Reported measurements

Q: What thermal conductivity has been measured for CaF2 (crystal 2 of 2, 848 K)?
A: 2.8 W/(m K).

Task: give the experimental result for Sm (273 K).
Answer: thermal conductivity 13 W/(m K)

Q: What thermal conductivity has been measured for Ge (373 K)?
A: 47 W/(m K).

Q: What thermal conductivity has been measured for Zn (692.7 K)?
A: 99.3 W/(m K).

Q: What thermal conductivity has been measured for Ti2SC (lattice part, total minus Wiedemann-Franz electronic part, 298 K)?
A: 30 W/(m K).

Task: give the experimental result for SiC (ceramic, α, sintered with 0.4 wt% B and 0.5 wt% C, 1.9% porosity, 723 K).
Answer: thermal conductivity 55.1 W/(m K)

Q: What thermal conductivity has been measured for Au?
A: 302 W/(m K).

Task: give the experimental result for ZnO (nonporous, 673 K).
Answer: thermal conductivity 11 W/(m K)

Q: What thermal conductivity has been measured for Al2O3?
A: 39.5 W/(m K).

Task: give the experimental result for Be3Al2Si6O18 (beryl, mineral, 273 K).
Answer: thermal conductivity 8.4 W/(m K)

Q: What thermal conductivity has been measured for Fe (200 K)?
A: 94 W/(m K).

Task: give the experimental result for Cu0.71Zn0.29 (273 K).
Answer: thermal conductivity 96.9 W/(m K)